Table 5. Band gap of some solids
Material	E_g (eV)
Li2In2SiSe6	2.54
SrHgGeSe4	2.42
LuMo6Se8	0
AgAsSe2	0.9